Laboratory data

Q: What melting point has been measured for MgO?
A: 3093 K.

Task: give the experimental result for H2NCN (orthorhombic).
Answer: melting point 317 K